Laboratory data

By experiment, one obtains for InSb a hole mass of 0.42 m_e.
Measurements on Si (spherical average, heavy holes) yield a hole mass of 0.49 m_e.
Measurements on Si (conductivity, 300 K) yield a hole mass of 0.38 m_e.
By experiment, one obtains for InSb (F-43m, zincblende, heavy holes) a hole mass of 0.438 m_e.
By experiment, one obtains for PbTe (Fm-3m, NaCl type, type of average not stated; anisotropy 12, 4 K) a hole mass of 0.032 m_e.
Measurements on GaN (P63mc, wurtzite, C valence band, in the basal plane) yield a hole mass of 0.6769 m_e.
By experiment, one obtains for Ge (Fd-3m, diamond, heavy holes, 300 K) a hole mass of 0.33 m_e.
By experiment, one obtains for Cu2O a hole mass of 0.56 m_e.
By experiment, one obtains for InSb (density-of-states) a hole mass of 0.4 m_e.
By experiment, one obtains for HgTe (heavy holes, 298 K) a hole mass of 0.5 m_e.
By experiment, one obtains for GaAs (F-43m, zincblende, split-off) a hole mass of 0.165 m_e.
Measurements on InSb (F-43m, zincblende, density-of-states) yield a hole mass of 0.43 m_e.